Laboratory data

In the laboratory, LiReO4 shows a melting point of 426 °C.

In the laboratory, Au0.687Ag0.313 (80 wt% Au, 20 wt% Ag contact alloy, average value) shows a melting point of 1030 °C.

According to lab measurements, SbSI (approximate) has a melting point of 400 °C.

According to lab measurements, AsCl3 has a melting point of -16 °C.

According to lab measurements, Ca2MgSi2O7 (åkermanite, congruent) has a melting point of 1450 °C.

In the laboratory, Tl2PbSiS4 (incongruent) shows a melting point of 545 °C.

In the laboratory, B2O3 (approximate) shows a melting point of 460 °C.

According to lab measurements, EuSb2Te4 (congruent) has a melting point of 670 °C.

In the laboratory, CuO (in oxygen at unit fugacity) shows a melting point of 1120 °C.

In the laboratory, YB6 shows a melting point of 2600 °C.

According to lab measurements, KHSO4 has a melting point of 222 °C.

According to lab measurements, U4Sb3 (hexagonal, congruent) has a melting point of 1800 °C.

According to lab measurements, Bi2Te2S (tetradymite) has a melting point of 600 °C.

In the laboratory, Rb2TaCl5 shows a melting point of 642 °C.

In the laboratory, KAlSi2O6 shows a melting point of 1690 °C.

According to lab measurements, TiS has a melting point of 1930 °C.